Reported measurements

Measurements on InP (F-43m, zinc blende, 300 K) yield a zone-centre TO phonon of 38.2 meV.
By experiment, one obtains for AlN (P63mc, wurtzite) a zone-centre TO phonon of 82.6 meV.
By experiment, one obtains for InAs a zone-centre TO phonon of 27.4 meV.
By experiment, one obtains for Ge (zone-centre Raman phonon, 300 K) a zone-centre TO phonon of 37.3 meV.
By experiment, one obtains for Ga0.7In0.3As (film, GaAs-like mode, 300 K) a zone-centre TO phonon of 32.7 meV.
Measurements on InP (zincblende, 300 K) yield a zone-centre TO phonon of 37.6 meV.
Measurements on Ge (Fd-3m, diamond, zone-centre optic phonon, LO and TO degenerate) yield a zone-centre TO phonon of 37.7 meV.
By experiment, one obtains for Ge (zone-centre optical phonon) a zone-centre TO phonon of 37.3 meV.
By experiment, one obtains for GaAs0.65Sb0.35 (film, 77 K) a zone-centre TO phonon of 32.8 meV.